Laboratory data

Se (trigonal) by measurement -> unit cell a = 4.36 Å, c = 4.95 Å
Nb5Si3 (I4/mcm, β, W5Si3 type) by measurement -> unit cell a = 10.04 Å, c = 5.081 Å
Cd6Dy (Im-3, 1/1 approximant, Tsai-type) by measurement -> unit cell a = 15.462 Å
MgFe2O4 (Fd-3m, spinel, quenched from 850 C) by measurement -> unit cell a = 8.372 Å
ScCo6Ge6 (HfFe6Ge6 type) by measurement -> unit cell a = 5.056 Å, c = 7.799 Å
V3Sn (Pm-3n, A15) by measurement -> unit cell a = 4.984 Å
Cr2S3 (NiAs type) by measurement -> unit cell a = 3.43 Å
AsCo (MnP type) by measurement -> unit cell a = 5.9 Å, c = 3.5 Å